Measured properties

ZnSe (T to 0 limit, from fit to heat capacity data, calorimetric) | experimental | Debye temperature 270 K
Al2O3 (R-3c, α-Al2O3, Hill average of single-crystal constants, elastic, 300 K) | experimental | Debye temperature 1038.1 K
Nb (effective value at T near half the Debye temperature, calorimetric) | experimental | Debye temperature 265 K
C36Cs (from low-temperature T^3 term, calorimetric) | experimental | Debye temperature 300 K
Nd (fit at T near theta/2, calorimetric) | experimental | Debye temperature 150 K
Ir (Fm-3m, fcc) | experimental | Debye temperature 283 K
Li2Pt3B (P4332, cubic P4_332, calorimetric) | experimental | Debye temperature 228 K
Cu (from T^3 term, 0-5 K, calorimetric) | experimental | Debye temperature 341 K
Na (Debye fit near T = 0.3 theta, calorimetric) | experimental | Debye temperature 150 K
Cu3Au | experimental | Debye temperature 284 K
YBa2Cu3O7 (approximate value) | experimental | Debye temperature 400 K
Be (P63/mmc, hcp, calorimetric, 298 K) | experimental | Debye temperature 1031 K
Bi2Te3 | experimental | Debye temperature 160 K
Sr8Ga16Ge30 (diffraction) | experimental | Debye temperature 271 K
Sn (I41/amd, white, low-temperature limit, calorimetric) | experimental | Debye temperature 195 K
Au (from heat capacity at T near half the Debye temperature, calorimetric) | experimental | Debye temperature 185 K